Experimental results

By experiment, one obtains for Pt (film, at 2500 nm, indicative, varies with preparation) a refractive index of 3.775.